Laboratory data

- YbCo2.4Ga0.6 (P63/mmc, CeNi3 type): unit cell (lab-measured) a = 5.03 Å, c = 16.19 Å
- V10Re9Rh (Pm-3m, CsCl type): unit cell (lab-measured) a = 3.03 Å
- GaP (F-43m, sphalerite): unit cell (lab-measured) a = 5.44 Å
- U0.80Pu0.20O2 (Fm-3m, ceramic, fluorite): unit cell (lab-measured) a = 5.46 Å